Values from experiment

Q: What quadrupole splitting has been measured for SnZn2O4 (Fd-3m, inverse spinel, Sn(IV) on B sites, for Sn)?
A: 0.75 mm/s.

Q: What quadrupole splitting has been measured for KFe3FeSi3O10(OH)2 (ferriannite, Fe2+ at M2 site, for Fe, 298 K)?
A: 2.55 mm/s.

Task: give the experimental result for Fe6(OH)12CO3(H2O)3 (carbonate green rust, Fe(II) doublet D1, for Fe, 298 K).
Answer: quadrupole splitting 2.51 mm/s

Task: give the experimental result for Li0.62Ti0.32Fe2.03O4 (Fd-3m, powder, spinel, B site, from magnetic sextet, for Fe, 298 K).
Answer: quadrupole splitting 0.01 mm/s

Q: What quadrupole splitting has been measured for ZnFe2O4 (Fd-3m, spinel, octahedral B site, for Fe, 78 K)?
A: 0.3 mm/s.

Q: What quadrupole splitting has been measured for ErFe4B (2c site, for Fe, 77 K)?
A: 0.55 mm/s.

Task: give the experimental result for FeOOH (α, for Fe, 300 K).
Answer: quadrupole splitting 0.25 mm/s

Task: give the experimental result for BaSn2O(OH)4 (for Sn).
Answer: quadrupole splitting 1.86 mm/s

Q: What quadrupole splitting has been measured for FeTiO3 (just above magnetic transition temperature, for Fe)?
A: 1.14 mm/s.

Q: What quadrupole splitting has been measured for Li2.29Ti2.83Fe0.13O7 (Pnma, ramsdellite, octahedral Fe(III), 55% subspectrum, for Fe)?
A: 0.45 mm/s.

Q: What quadrupole splitting has been measured for FeCl2(H2O)2 (low temperature, for Fe)?
A: 2.6 mm/s.

Q: What quadrupole splitting has been measured for Sm2Fe17N2.6 (6c site, eQVzz/2, for Fe, 85 K)?
A: 0.09 mm/s.